Reported measurements

composition, source, unit cell
Cr7C3 (orthorhombic), measured, "a = 4.526 Å, b = 7.01 Å, c = 12.142 Å"
"BaFeSi4O10 (P4/ncc, gillespite)", measured, "a = 7.495 Å, c = 16.05 Å"
TiCu2 (VAu2 type), measured, c = 4.48 Å
"Tl0.5Pb0.5Sr2Ca2Cu3O9 (P4/mmm, tetragonal)", measured, "a = 3.81 Å, c = 15.23 Å"
"Fe2.08Si0.92O4 (Fd-3m, spinel)", measured, a = 8.256 Å
"Ba2ErSbO6 (Fm-3m, cubic double perovskite)", measured, a = 8.396 Å
"LaFe12B6 (R-3m, SrNi12B6 type, 298 K)", measured, a = 9.618 Å
"Mo30Cr3Si67 (I4/mmm, C11b)", measured, "a = 3.191 Å, c = 7.816 Å"
"Np (β, tetragonal, phase stable 280-577 °C)", measured, "a = 4.895 Å, c = 3.386 Å"
"Mg2Ge (Fm-3m, powder, CaF2 type)", measured, a = 6.379 Å
"Fe0.2Rh0.8 (fcc, furnace cooled from 1000 °C)", measured, a = 3.78 Å
La2CoIrO6 (double perovskite), measured, "a = 5.582 Å, b = 5.658 Å, c = 7.908 Å"
"Hf (P63/mmc, alpha, hcp (A3), contains 4.0 at.% Zr, 298 K)", measured, "a = 3.196 Å, c = 5.057 Å"
"NaSeH (rhombohedral, hexagonal cell, 298 K)", measured, "a = 4.66 Å, c = 9.52 Å"
NaAlSi2O6 (jadeite), measured, "a = 9.437 Å, b = 8.574 Å, c = 5.225 Å"
BaTi0.75Pt0.25O3 (hexagonal), measured, "a = 5.71 Å, c = 14.02 Å"
UO2 (face-centred cubic), measured, a = 5.47 Å
"GaAs (F-43m, sphalerite, 298 K)", measured, a = 5.653 Å
NbC0.87 (fcc), measured, a = 4.442 Å
"RbCa2Nb3O10 (P4/mmm, Dion-Jacobson)", measured, "a = 3.859 Å, c = 14.911 Å"
La6CrGe2S14 (hexagonal), measured, "a = 10.34 Å, c = 5.84 Å"
"BaPb0.7Bi0.3O3 (polycrystal, orthorhombic)", measured, "a = 6.075 Å, b = 6.1 Å, c = 8.57 Å"
NaMg4(Si6O15OH)(OH)2, measured, "a = 10.132 Å, b = 27.12 Å, c = 5.26 Å"
"Y2O3 (Ia-3, bixbyite, phase in directionally solidified NiO-Y2O3 eutectic)", measured, a = 10.6 Å
"CaVO3 (perovskite, cubic or pseudocubic cell)", measured, a = 3.76 Å
"HoSe (Fm-3m, NaCl type)", measured, a = 5.68 Å
PdSn4 (D1_c), measured, "a = 6.389 Å, b = 6.441 Å, c = 11.446 Å"
"In2Se3 (film, high-temperature hP30, wurtzite superstructure)", measured, "a = 7.11 Å, c = 19.3 Å"
"NiAlInO4 (Fd-3m, spinel)", measured, a = 8.429 Å
"BaFe12O19 (P63/mmc, magnetoplumbite-type)", measured, "a = 5.865 Å, c = 23.099 Å"
"Fe36Cr15Mo7 (I-43m, χ (α-Mn type), average composition of phase)", measured, a = 8.854 Å
"Bi1.98Ho0.02Fe4O9 (polycrystal, 298 K)", measured, "a = 7.973 Å, b = 8.441 Å, c = 6.003 Å"